Values from experiment

## Al (film, at 600 nm, freshly evaporated mirror coating, normal incidence)
Experimental results
reflectance: 91 %

## NiS (at 546 nm, millerite, R'e, section may not be exactly parallel to c, along c)
Experimental results
reflectance: 56 %

## MnO(OH) (P21/c, at 589 nm, manganite, γ, maximum over polarisation)
Experimental results
reflectance: 21 %

## Cu2Pd3Se4 (P21/c, at 589 nm, jagueite, R2, in air)
Experimental results
reflectance: 52 %

## C (at 500 nm, graphite)
Experimental results
reflectance: 22 %

## CaF2 (at 63000 nm, fluorite, residual-ray band)
Experimental results
reflectance: 25 %

## Co3Se4 (Fd-3m, at 580 nm, bornhardtite)
Experimental results
reflectance: 49 %

## Pb2As2S5 (P21/m, at 640 nm, dufrenoysite, R1, lower of two polarisations)
Experimental results
reflectance: 32 %